[experimental] K2PdF6 (powder, hexagonal, doubled c): unit cell = a = 5.75 Å
[experimental] InYSe3 (cubic): unit cell = a = 11.38 Å
[experimental] Np (β, tetragonal, 586 K): unit cell = a = 4.9 Å, c = 3.39 Å
[experimental] Pb9As4S15 (gratonite, rhombohedral, hexagonal setting): unit cell = a = 17.76 Å, c = 7.81 Å